Measured properties

K3Tc2Cl8(H2O)2 (P3121, for Tc-Tc) was studied experimentally, and its bond length equals 2.117 Å. As measured, NH4POS(NH2)2 (P21, longer of two P-N bonds, for P-N) is found to have a bond length of 1.679 Å. RbGe2In0.5As3.5 (Ge(1)/In(1)-As(4), metal site half Ge half In, As site partly Ge, for Ge-As) was studied experimentally, and its bond length equals 2.516 Å. Sb2S3 (stibnite, shortest bond at fivefold Sb(II) site, for Sb-S) was studied experimentally, and its bond length equals 2.49 Å. As measured, Cs3Cr2Br9 (bridging halogen, for Cr-Br) is found to have a bond length of 2.577 Å. As measured, EuIn2P2 (for In-P) is found to have a bond length of 2.6161 Å. Ba2YCu3O6.06 (P4/mmm, tetragonal, Y-O(2), for Y-O, 298 K) was studied experimentally, and its bond length equals 2.4004 Å. As measured, AlCl3(H2O)6 (water O-H, H-bond O...Cl 3.030 A, for O-H) is found to have a bond length of 0.99 Å. PtBi2 (h1, pyrite type, for Pt-Bi, 298 K) was studied experimentally, and its bond length equals 2.771 Å. As measured, Cu20Sn6 (P63, ζ-bronze, average over nearest neighbours, for Cu-Cu) is found to have a bond length of 2.65 Å. As measured, NaAlSi3O8 (P-1, low albite, mean distance, for Si-O, 300 K) is found to have a bond length of 1.61 Å. As measured, CaMnO3 (Pnma, powder, orthorhombic perovskite, longer Mn-O(2) bond, for Mn-O, 298 K) is found to have a bond length of 1.907 Å. As measured, CeFeSi (P4/nmm, PbFCl type, for Ce-Si) is found to have a bond length of 3.053 Å. NaNH4SeO4(H2O)2 (II, Se(I)-O2, for Se-O, 148 K) was studied experimentally, and its bond length equals 1.628 Å. LiAlSiO4 (β-eucryptite, average apparent distance, for Si-O, 298 K) was studied experimentally, and its bond length equals 1.616 Å. As measured, POBr3 (bond opposite Br---O contact, for P-Br) is found to have a bond length of 2.14 Å. As measured, Na3As (P63/mmc, Na3As type, closest sodium-sodium approach, for Na-Na) is found to have a bond length of 2.98 Å. As measured, Cs3Ru2Cl9 (P63/mmc, for Ru-Ru) is found to have a bond length of 2.725 Å. As measured, Ga2O3 (β, monoclinic, tetrahedral Ga site, for Ga-O) is found to have a bond length of 1.83 Å. As measured, CaFFeAs (P4/nmm, ZrCuSiAs type, for Fe-As) is found to have a bond length of 2.4 Å. NdFSe (for Nd-F) was studied experimentally, and its bond length equals 2.57 Å. CsI (Fm-3m, NaCl structure, for Cs-I) was studied experimentally, and its bond length equals 3.83 Å. As measured, Ho2O3 (cubic, Mn2O3 type, for Ho-O) is found to have a bond length of 2.26 Å. As measured, UIr2 (Fd-3m, cubic Laves phase, for U-U) is found to have a bond length of 3.25 Å. As measured, Eu2O3 (for Eu-O) is found to have a bond length of 2.33 Å. As measured, Pr2Mn17C1.77 (Pr2Mn17C3-x type, average distance, for Pr-C) is found to have a bond length of 2.566 Å. Ta3SBr7 (Cm, within Ta3 cluster, two shorter edges, for Ta-Ta) was studied experimentally, and its bond length equals 2.862 Å. K2FeF5 (Pna21, mean to bridging F, for Fe-F) was studied experimentally, and its bond length equals 2.02 Å. In2Mo6Te6 (hexagonal chain compound, mean of two in-plane distances, spread 0.03 A, for Mo-Te) was studied experimentally, and its bond length equals 2.76 Å. As measured, Mg2SiO4 (Pnma, forsterite, Mg(1)-O(3), two bonds, for Mg-O) is found to have a bond length of 2.14 Å. MgSiO3 (ilmenite, average, 6-coordinated Mg, for Mg-O) was studied experimentally, and its bond length equals 2.08 Å. As measured, CoSO4(H2O) (mean of six in MeO6 octahedron, for Co-O) is found to have a bond length of 2.09 Å.